compound & method & effective paramagnetic moment [μB] \\
\hline
Mn3In (I-43m, gamma-brass (D8_2) type, from high-temperature asymptote, for Mn) & experiment & 3.7 \\
Co0.02Au0.98 (spin-glass alloy, clusters may enhance moment, for Co) & experiment & 1.3 \\